Reported measurements

[experimental] TaON (powder, metal-loaded photocatalyst): band gap = 2.4 eV
[experimental] InAs (2 K): band gap = 0.42 eV
[experimental] K2Hg3Sn2S8 (monoclinic): band gap = 2.5 eV
[experimental] Al2O3 (film, plasma-enhanced ALD film on GaN, XPS and UPS): band gap = 6.7 eV